compound & method & refractive index \\
\hline
Ca2B6O11(H2O)5 (P21/c, at 589 nm, colemanite, greatest principal value) & experiment & 1.614 \\
CdS & experiment & 2.44 \\
BaSO4 (rhombic, anisotropic) & experiment & 1.64 \\
CsErF4 (at 589 nm, Ng' of crystal grains, may not be principal index, greatest principal value) & experiment & 1.472 \\
Fe2Si2O6 (at 589 nm, clinoferrosilite, middle principal value) & experiment & 1.764 \\
Fe (at 441 nm, 298 K) & experiment & 2.66 \\
MgSnCl6(H2O)6 (at 656 nm, along c) & experiment & 1.583 \\
Sr(OH)2(H2O)8 (at 589 nm, along c, 298 K) & experiment & 1.476 \\
Mg2Al4Si5O18 (at 589 nm, cordierite, orthorhombic, greatest principal value) & experiment & 1.543 \\
Na0.408Ca0.592Al1.592Si2.408O8 (at 589 nm, plagioclase (labradorite), low temperature modification, greatest principal value) & experiment & 1.5662 \\
MnSiO3 (at 589 nm, rhodonite, natural mineral, may contain Ca, greatest principal value) & experiment & 1.733 \\
LiAlSi2O6 (at 589 nm, β-spodumene, along c) & experiment & 1.522 \\
CaCO3 (R-3c, at 547 nm, calcite, along c, 73 K) & experiment & 1.486 \\
Ca3Si2O7 (P21/c, at 589 nm, rankinite, middle principal value) & experiment & 1.644 \\
CsI (at 20000 nm) & experiment & 1.727 \\
TiSi2 (at 1549.8 nm, C54, along b) & experiment & 2.38 \\
C (Fd-3m, at 5000 nm, diamond) & experiment & 2.381 \\
CaMgSi2O6 (C2/c, at 589 nm, diopside, synthetic end-member, least principal value) & experiment & 1.664 \\
SiO2 (at 198 nm, quartz, in the basal plane, 296 K) & experiment & 1.6509 \\
NdCO3OH (at 589 nm, greatest principal value) & experiment & 1.78 \\
SiC (at 589 nm, β) & experiment & 2.647 \\
Mg2B2O5(H2O) (at 589 nm, ascharite, least principal value) & experiment & 1.58 \\
PbSbO2Cl (Cmcm, at 671 nm, nadorite, Li light, Harstig mine sample, least principal value) & experiment & 2.3 \\
CsHgCl3 (at 589 nm, orthorhombic, mean index) & experiment & 1.791 \\